Experimental results

formula	standard entropy (experimental) [J/(mol K)]
NiCO3 (298 K)	92